Values from experiment

composition & method & bulk modulus [GPa] \\
\hline
MgAl2O4 (Fd-3m, spinel, natural spinel disordered by heat treatment, isothermal, from adiabatic modulus, 298 K) & experiment & 195.8 \\
Cr (bcc, extrapolated to 0 K, 0 K) & experiment & 192 \\
SrTiO3 (perovskite, adiabatic) & experiment & 174 \\
Al2SiO5 (sillimanite, 298 K) & experiment & 164 \\
SiO2 (quartz, isotropic polycrystalline average) & experiment & 36.5 \\
Pt60Ni15P25 (amorphous, 298 K) & experiment & 202 \\
PbTe (Fm-3m, rocksalt, Birch-Murnaghan fit, zero pressure, 298 K) & experiment & 45.6 \\
ZnO (P63mc, zincite, adiabatic) & experiment & 139.4 \\
Au (isothermal, 160 K) & experiment & 173.7 \\
Mg & experiment & 35.8 \\
UO2 (Fm-3m, fluorite, sample density 10.37 g/cm3, 298 K) & experiment & 162 \\
PbO & experiment & 23.1 \\
HoNi2B2C (I4/mmm, 298 K) & experiment & 199 \\
W & experiment & 300 \\
UBe13 (298 K) & experiment & 108 \\
HfC (Fm-3m, rock salt, from measured single-crystal elastic constants) & experiment & 243 \\
Ag (Fm-3m, fcc, 300 K) & experiment & 103.8 \\
Co (P63/mmc, hcp) & experiment & 194.8 \\
Na (Im-3m, bcc) & experiment & 6.81 \\
Ir (Fm-3m, fcc, pressure derivative fixed at 4.0, 300 K) & experiment & 354 \\
NH4H2PO4 & experiment & 27.9 \\
LiAlSi2O6 (P21/c, spodumene P21/c, high-pressure phase) & experiment & 119 \\
Ni (polycrystal, soft, 293 K) & experiment & 177 \\
AlSb (6-coordinate, high-pressure phase) & experiment & 105 \\